Reported measurements

| compound | transverse speed of sound [km/s], experimental |
|---|---|
| SrMoO4 (Hill average from single-crystal elastic constants) | 2.712 |
| SrO (Fm-3m, rock salt, Hill average from single-crystal constants, 298 K) | 3.435 |
| GdAlO3 (perovskite, isotropic aggregate) | 4.02 |
| CaCO3 (calcite) | 3.436 |
| TiO2 (P42/mnm, rutile, Hill average from single-crystal constants, 298 K) | 5.137 |
| SrF2 (Fm-3m, fluorite) | 2.92 |
| SiO2 (quartz) | 4.119 |
| W | 2.88 |
| NaCl (298 K) | 2.7 |
| NiO (trigonal, Hill average from single-crystal constants, 300 K) | 3.614 |
| InSb (F-43m, zincblende, along [111]) | 1.87 |
| NaBr (Fm-3m, rock salt, Hill average of single-crystal elastic constants, 300 K) | 1.912 |
| Ag3AsS3 (proustite, polarised along [100] or [010], along c, 293 K) | 1.28 |
| GaSb (along [111], 293 K) | 2.33 |
| Na0.76Ca0.24Al1.24Si2.76O8 (plagioclase, displacement along [100], along [001]) | 3.24 |
| Mg2SiO4 (Fd-3m, ringwoodite, 298 K) | 5.78 |
| Mg10Si3O14(OH)4 (superhydrous B, Hill average of single-crystal elastic constants) | 5.4 |
| TeO2 (P41212, paratellurite, slow shear wave, along [110]) | 0.6 |
| Mn2SiO4 (olivine, Hill average of single-crystal constants, 298 K) | 3.636 |
| CaCO3 (R-3c, calcite) | 3.36 |
| MgO (particle motion along [110], along [1-10], 296 K) | 5.3013 |
| MgSiO3 (Pnma, perovskite (GdFeO3 type)) | 6.69 |
| NaCl (halite, isotropic average from elastic moduli, 298 K) | 2.58 |
| Li | 2.8 |
| (ZrO2)0.835(Y2O3)0.165 (Fm-3m, fluorite, Hill average from single-crystal constants, 298 K) | 3.881 |
| ZnO (shear wave polarised along c, propagating perpendicular to c, in the basal plane) | 2.74 |
| KMnF3 (Pm-3m, cubic perovskite, Hill average of single-crystal elastic constants, 298 K) | 3.014 |
| CaSO4 (anhydrite) | 3.37 |
| W (polarised along [1-10], along [110], 293 K) | 2.82 |
| SiO2 (amorphous, fused quartz) | 3.75 |
| Fe2.28Mg0.63Ca0.09Al2Si3O12 (Ia-3d, garnet, displacement [001], along [110]) | 4.714 |
| K2CuF4 (tetragonal, Hill average of measured single-crystal constants, 298 K) | 2.475 |